Experimental results

| formula | density [g/cm³], experimental |
|---|---|
| DyAl (rhombic) | 6.783 |
| RbI (Fm-3m, NaCl structure, X-ray density, 298 K) | 3.564 |
| Na3Li3V2F12 (Ia-3d, powder, garnet, experimental density, not X-ray) | 2.93 |
| Ca3Al2Si3O12 (Ia-3d, garnet) | 3.594 |
| TaC (Fm-3m, rock-salt (B1)) | 14.53 |
| Zn4Si2O7(OH)2(H2O) (hemimorphite) | 3.48 |
| VOF (P42/mnm, rutile, directly observed density) | 4.46 |
| Al2Si2O5(OH)4 (kaolinite) | 2.65 |